{"formula": "Ga2O3 (β, undoped, along [010], 298 K)", "source": "measured", "thermal conductivity [W/(m K)]": 24.6}